Values from experiment

SiF4 (I-43m, cubic) | lab-measured | unit cell a = 5.42 Å
SrFe12O19 (M-type hexagonal ferrite) | lab-measured | unit cell a = 5.864 Å, c = 23.03 Å
FeZn(SO4)2(OH)(H2O)7 (zincobotryogen) | lab-measured | unit cell a = 10.523 Å, b = 17.841 Å, c = 7.137 Å
NH4ReO4 (I41/a, scheelite) | lab-measured | unit cell a = 5.88 Å, c = 12.98 Å